BaTiO3 (tetragonal, r13, 303 K) | measured | Pockels coefficient 8 pm/V
InP (r41) | measured | Pockels coefficient -1.4 pm/V
(PbMg0.3333Nb0.6667O3)0.67(PbTiO3)0.33 (effective coefficient r_c, poled along <111>, 298 K) | measured | Pockels coefficient 109 pm/V
Sr0.6Ba0.4Nb2O6 (P4bm, tetragonal tungsten bronze, r42) | measured | Pockels coefficient 30 pm/V
KH2PO4 (at 556 nm, r41, unclamped, 295 K) | measured | Pockels coefficient -8.6 pm/V
LiNbO3 (at 633 nm, r42, unclamped) | measured | Pockels coefficient 33 pm/V
ZnTe (at 616 nm, r41) | measured | Pockels coefficient 4.3 pm/V
CdS (at 589 nm, hexagonal, 6mm, effective coefficient rc, unclamped) | measured | Pockels coefficient 4 pm/V
Ba2NaNb5O15 (at 633 nm, r42, unclamped, absolute value) | measured | Pockels coefficient 92 pm/V
ZnO (P63mc, at 633 nm, zincite, r33, clamped) | measured | Pockels coefficient 2.6 pm/V
GaAs (F-43m, at 1520 nm, zincblende, r41) | measured | Pockels coefficient 1.5 pm/V
Bi12TiO20 (r41, unclamped) | measured | Pockels coefficient 5.2 pm/V
LiTaO3 (r13, unclamped (low frequency), 298 K) | measured | Pockels coefficient 8 pm/V
Ba2NaNb5O15 (at 633 nm, orthorhombic, r13, at 100 MHz) | measured | Pockels coefficient 7 pm/V
ZnS (P63mc, at 633 nm, wurtzite, r13, clamped (high frequency)) | measured | Pockels coefficient 0.9 pm/V
ZnS (F-43m, at 633 nm, zincblende, r41, clamped) | measured | Pockels coefficient 1.6 pm/V
CdS (at 633 nm, r13, clamped, hexagonal 6mm) | measured | Pockels coefficient 1.1 pm/V
Ba0.8Na0.4Nb2O6 (at 633 nm, orthorhombic (mm2), r33, unclamped) | measured | Pockels coefficient 62 pm/V
Ba0.5Sr0.5Nb2O6 (at 632.8 nm, effective (ne/no)^3 r33 - r13, DC field) | measured | Pockels coefficient 205 pm/V
KH2PO4 (at 546 nm, r63, 298 K) | measured | Pockels coefficient 10 pm/V
ZnS (cubic, -43m, r41, unclamped) | measured | Pockels coefficient 1.5 pm/V
GaAs (at 3390 nm, zincblende, r41, clamped) | measured | Pockels coefficient -1.5 pm/V
Bi12GeO20 (at 510 nm) | measured | Pockels coefficient 3.4 pm/V
ZnTe (at 590 nm, zincblende, r41, unclamped) | measured | Pockels coefficient 4.5 pm/V
LiTaO3 (at 633 nm, r22, low frequency, unclamped) | measured | Pockels coefficient -0.2 pm/V
LiNbO3 (at 633 nm, r22 unclamped, absolute value, congruent, undoped, 298 K) | measured | Pockels coefficient 6.4 pm/V
SiO2 (quartz, r41, unclamped (low frequency), 298 K) | measured | Pockels coefficient 0.2 pm/V
GaAs (at 1150 nm, cubic, point group -43m, r41) | measured | Pockels coefficient 1.4 pm/V
LiNbO3 (at 633 nm, r51, low frequency 10 kHz, 293 K) | measured | Pockels coefficient 33 pm/V
NH4H2PO4 (largest reported component) | measured | Pockels coefficient 24 pm/V
SiO2 (at 633 nm, α-quartz, r41 (r231), unclamped, about 10 kHz) | measured | Pockels coefficient 0.23 pm/V
LiNbO3 (trigonal (3m), r51, high frequency) | measured | Pockels coefficient 28 pm/V